composition & method & refractive index \\
\hline
SiO2 (amorphous, shock-amorphised quartz, 360 kbar) & experiment & 1.46 \\
Ag3AsS3 (at 589 nm, proustite, greatest principal value) & experiment & 3.08 \\
Al4SiO8 (at 589.3 nm, mullite, least principal value) & experiment & 1.6421 \\
Al (film, at 650 nm, evaporated on glass, annealed or aged) & experiment & 1.24 \\
CaSO4(H2O)2 (at 589 nm, gypsum, mean of the principal indices) & experiment & 1.52 \\
Mg0.5Fe0.5SiO3 (at 589 nm, clinohypersthene, least principal value) & experiment & 1.71 \\
BaTiO3 (at 633 nm, tetragonal perovskite, in the basal plane) & experiment & 2.39 \\
BaF2 (at 1367 nm, 293 K) & experiment & 1.4667 \\
CaMg2Cl6(H2O)12 (at 589 nm, tachyhydrite, in the basal plane, 298 K) & experiment & 1.52 \\
Mn(ClO4)2(H2O)6 (at 589 nm, middle principal value) & experiment & 1.492 \\
LiNbO3 (at 633 nm, along c) & experiment & 2.187 \\
Cu (film, at 190 nm) & experiment & 0.88 \\
PbTeO3 (at 589 nm, plumbotellurite, greatest principal value) & experiment & 2.35 \\
ZnSe (film, at 150000 nm) & experiment & 3.07 \\
Cu (at 1000 nm, bulk) & experiment & 0.1471 \\
PbTiO3 (at 632.8 nm, along c, 298 K) & experiment & 2.6594 \\
PbO (P4/nmm, litharge) & experiment & 2.665 \\
(ZrO2)9(Y2O3) (at 589 nm, cubic zirconia, varies slightly with composition) & experiment & 2.16 \\
ZnCO3 (at 589 nm, smithsonite, mean index) & experiment & 1.73 \\
Al4C3 (at 589 nm, in the basal plane) & experiment & 2.7 \\
Hg2Cl2 (at 589 nm, tetragonal, in the basal plane) & experiment & 1.9733 \\
GaP (at 1000 nm) & experiment & 3.11 \\
CaMn(SiO4)(OH) (P212121, at 589 nm, mozartite, least principal value) & experiment & 1.84 \\
Hg2OCl (at 671 nm, greatest principal value) & experiment & 2.66 \\